Measured properties

[measured] Fe3Ga: magnetic order = ferromagnetic
[measured] BiFeO3 (canted spins, complex magnetic structure): magnetic order = antiferromagnetic
[measured] Fe80B20 (amorphous, film, sputtered): magnetic order = ferromagnetic
[measured] Ba2PrRuO6 (double perovskite, type I): magnetic order = antiferromagnetic
[measured] EuFeO3 (Pnma, orthorhombic perovskite, with weak ferromagnetism): magnetic order = antiferromagnetic
[measured] CeRhSi3 (I4mm, BaNiSn3 type): magnetic order = antiferromagnetic
[measured] GdPdSb (P63/mmc, CaIn2 type): magnetic order = antiferromagnetic
[measured] PrBa2Cu3O7 (Pr sublattice order, for Pr): magnetic order = antiferromagnetic